Measured properties

Cu (historical 1819 measurement) | measured | heat capacity 25.2 J/(mol K)
Rb (bcc, 298 K) | measured | heat capacity 31.06 J/(mol K)
Nb (Im-3m, bcc, 298.15 K) | measured | heat capacity 24.6 J/(mol K)
Mg2Al4Si5O18 (cordierite, 296.41 K) | measured | heat capacity 450.7 J/(mol K)
CuCl (F-43m, zincblende) | measured | heat capacity 48.78 J/(mol K)
K (293 K) | measured | heat capacity 30.5 J/(mol K)
PrNi2 (298.15 K) | measured | heat capacity 77.62 J/(mol K)
Gd (P63/mmc, α, hcp, 298 K) | measured | heat capacity 37.06 J/(mol K)
MgO (microcrystal, 298 K) | measured | heat capacity 37.2 J/(mol K)
Ge (diamond, 273 to 373 K) | measured | heat capacity 22.5 J/(mol K)
Pt (face centered cubic, 298 K) | measured | heat capacity 25.4 J/(mol K)
ZnTe (300 K) | measured | heat capacity 50.2 J/(mol K)
CaMoO4 (298 K) | measured | heat capacity 114.3 J/(mol K)
Cu | measured | heat capacity 24.98 J/(mol K)
C (graphite, electrographite, mean over range, 273 to 373 K) | measured | heat capacity 8.54 J/(mol K)
Th (mean over range, 273 to 373 K) | measured | heat capacity 27.2 J/(mol K)
Hf (P63/mmc, hcp, 298 to 373 K) | measured | heat capacity 26.3 J/(mol K)
SrTiO3 (tabulated as constant-volume specific heat, 300 K) | measured | heat capacity 98.5 J/(mol K)
Ag (298 K) | measured | heat capacity 25.21 J/(mol K)
NaBr | measured | heat capacity 51.83 J/(mol K)
Na8Al6Si6O24Cl2 (sodalite, 298.15 K) | measured | heat capacity 806.87 J/(mol K)
Ni (293.15 K) | measured | heat capacity 24.2 J/(mol K)
Ag (fcc, room temperature or 0-100 C mean) | measured | heat capacity 25.2 J/(mol K)
C (Fd-3m, diamond, 298 K) | measured | heat capacity 6.116 J/(mol K)